By experiment, one obtains for ZnSe (80 K) a zone-centre TO phonon of 207 cm⁻¹.
By experiment, one obtains for C (film, diamond, ultrananocrystalline film with sp2 carbon at grain boundaries) a zone-centre TO phonon of 1330 cm⁻¹.
Measurements on BaF2 (Fm-3m, fluorite, 100 K) yield a zone-centre TO phonon of 193 cm⁻¹.
Measurements on SrCl2 (Fm-3m, fluorite) yield a zone-centre TO phonon of 141 cm⁻¹.